Values from experiment

composition, source, elastic constant C55 [GPa]
"BaTiO3 (perovskite, ferroelectric, constant electric field, 298 K)", experimental, 56
"Mg0.94Fe0.06SiO3 (orthorhombic pyroxene, 298 K)", experimental, 76
"Na0.71Ca0.29Al1.29Si2.71O8 (plagioclase, natural An29, finely twinned, treated as monoclinic, X=a Y=b Z=c*)", experimental, 31
"Mg2SiO4 (forsterite, 1700 K)", experimental, 61